## Pt (annealed)
Experimental results
linear thermal expansion coefficient: 9.2 10⁻⁶/K

## Cu (200 K)
Experimental results
linear thermal expansion coefficient: 15.2 10⁻⁶/K

## Fe3C (cementite, 293 to 973 K)
Experimental results
linear thermal expansion coefficient: 12.63 10⁻⁶/K

## Zr2WP2O12 (ceramic, about 97% dense, sintered with MgO additive)
Experimental results
linear thermal expansion coefficient: -3.4 10⁻⁶/K

## Ni (mean coefficient, 273 to 373 K)
Experimental results
linear thermal expansion coefficient: 13 10⁻⁶/K

## Al2O3 (ceramic, 99.6% alumina substrate, 298 K)
Experimental results
linear thermal expansion coefficient: 6.3 10⁻⁶/K

## Os (along c, 300 K)
Experimental results
linear thermal expansion coefficient: 6.17 10⁻⁶/K

## Ti (polycrystal, commercially pure, 99.5% Ti, wrought, 293 to 923 K)
Experimental results
linear thermal expansion coefficient: 10.1 10⁻⁶/K

## AlN (ceramic, typical commercial ceramic, 298 to 673 K)
Experimental results
linear thermal expansion coefficient: 4.7 10⁻⁶/K

## BaBi10B6O25 (polycrystal, crystallised glass, 590 C 24 h, 293 to 573 K)
Experimental results
linear thermal expansion coefficient: 9.7 10⁻⁶/K

## ZrN (Fm-3m, B1)
Experimental results
linear thermal expansion coefficient: 7.9 10⁻⁶/K

## CaCO3 (R-3c, calcite, mean, measured up to 900 C, along a)
Experimental results
linear thermal expansion coefficient: -2.8 10⁻⁶/K

## Al0.9955Zr0.0045 (polycrystal, rapidly quenched foil, 1.5 wt% Zr, 723 K)
Experimental results
linear thermal expansion coefficient: 26.57 10⁻⁶/K

## AlN (ceramic, 298 to 673 K)
Experimental results
linear thermal expansion coefficient: 4.3 10⁻⁶/K

## BaZrO3 (298 to 773 K)
Experimental results
linear thermal expansion coefficient: 7.79 10⁻⁶/K

## PuO2 (below 1000 C)
Experimental results
linear thermal expansion coefficient: 11.4 10⁻⁶/K